{"formula": "Al2O3 (trigonal (-3m))", "source": "experimental", "elastic constant C44 [GPa]": 147}
{"formula": "Ni", "source": "experimental", "elastic constant C44 [GPa]": 121}